Researchers measured La0.6Sr0.4MnO3 (R-3c, powder, rhombohedral perovskite) and found that its unit cell is a = 5.49 Å, c = 13.36 Å.
When Bi2Sr2CaCu2O8 (film, excess oxygen, annealed at 1000 hPa O2, 600 C) is measured, the unit cell is c = 30.78 Å.
Researchers measured TiAl (tetragonal) and found that its unit cell is a = 3.99 Å, c = 4.07 Å.
Researchers measured Ag3SbS3 (R3c) and found that its unit cell is a = 11.09 Å, c = 8.76 Å.
Researchers measured W2N (powder, β) and found that its unit cell is a = 4.13 Å.
Researchers measured Si3N4 (hexagonal, hexagonal form with the longer c axis, 298 K) and found that its unit cell is a = 7.75 Å, c = 5.62 Å.
Researchers measured Nb0.67Re0.33 (solid solution) and found that its unit cell is a = 3.22 Å.
Researchers measured Ti0.939Mn0.061 (Im-3m, bcc (βTi)) and found that its unit cell is a = 3.24 Å.
Researchers measured Cs2DyCl5 (orthorhombic) and found that its unit cell is a = 15.23 Å, b = 9.55 Å, c = 7.5 Å.
Researchers measured Nd12Ga4Sb23 (orthorhombic) and found that its unit cell is a = 4.27 Å, b = 19.31 Å, c = 26.43 Å.
When Ta2VSn (Pm-3n, polycrystal, beta-W type) is measured, the unit cell is a = 5.17 Å.
Researchers measured Mn3Fe2Ge3O12 (Ia-3d, garnet) and found that its unit cell is a = 12.09 Å.
When Zn(CN)2 (cubic) is measured, the unit cell is a = 5.9 Å.
Researchers measured Dy0.22Ta0.67W0.33O3 (cubic perovskite) and found that its unit cell is a = 3.83 Å.
When Cu(UO2)2(AsO4)2(H2O)8 (metazeunerite, water content given as 5-8 H2O) is measured, the unit cell is a = 7.13 Å, c = 8.83 Å.
When Sr2Al1.07Mn0.93O5 (brownmillerite) is measured, the unit cell is a = 5.44 Å, b = 15.62 Å, c = 5.61 Å.
When BaRuO3 (ceramic, 6H) is measured, the unit cell is a = 5.71 Å, c = 14 Å.
When Ni(NH3)6(ClO4)2 (K2PtCl6 type) is measured, the unit cell is a = 11.42 Å.
Researchers measured CuSeO4(H2O)5 (triclinic) and found that its unit cell is a = 6.22 Å, b = 10.87 Å, c = 6.08 Å.
When Al6Mn (orthorhombic) is measured, the unit cell is a = 7.55 Å, b = 6.5 Å, c = 8.87 Å.
When Ba2MgFeF9 (tetragonal) is measured, the unit cell is a = 20.8 Å, c = 15.32 Å.
When HoOBr is measured, the unit cell is a = 3.83 Å, c = 8.24 Å.
Researchers measured Na3K6Ti2Al2Si8O26Cl3 (altisite, 293 K) and found that its unit cell is a = 10.36 Å, b = 16.31 Å, c = 9.13 Å.
Researchers measured Co0.2Mg1.8SnO4 (Fd-3m, spinel) and found that its unit cell is a = 8.64 Å.
When Ni(NH3)6I2 (J1_1 type) is measured, the unit cell is a = 10.9 Å.
Researchers measured InAsO4(H2O)2 (yanomamite) and found that its unit cell is a = 10.45 Å, b = 9.09 Å, c = 10.35 Å.
When Ce0.5Ho1.5PbSi2S8 (trigonal) is measured, the unit cell is a = 8.88 Å, c = 26.15 Å.
When Na6Cs2(OH)2(H2O)5.3Co6P6O24 (P63, cancrinite type) is measured, the unit cell is a = 12.85 Å, c = 5.05 Å.
When K2Pb(SO4)2 (trigonal) is measured, the unit cell is c = 20.83 Å.
Researchers measured ErCo3H4.2 and found that its unit cell is a = 5.22 Å, c = 26.3 Å.
Researchers measured Li3Cd (fcc, disordered) and found that its unit cell is a = 4.26 Å.
Researchers measured Ca0.44Sr0.56F2 (film, epitaxial on Si(111)) and found that its unit cell is a = 5.66 Å.